Experimental results

By experiment, one obtains for MgO (Fm-3m, cubic NaCl type) a linear thermal expansion coefficient of 12 10⁻⁶/K.
Measurements on Os (at 273 or 293 K) yield a linear thermal expansion coefficient of 4.7 10⁻⁶/K.
Measurements on C (graphite, along c, 273 to 1273 K) yield a linear thermal expansion coefficient of 27 10⁻⁶/K.
Measurements on BeO (ceramic, 99.5% BeO dense ceramic) yield a linear thermal expansion coefficient of 6 10⁻⁶/K.